Experimental results

compound	cohesive energy (measured) [kJ/mol]
Re (atomisation enthalpy at 298 K, from standard state, 298 K)	774
Te (atomisation enthalpy at 298 K from standard-state element, 298 K)	196.6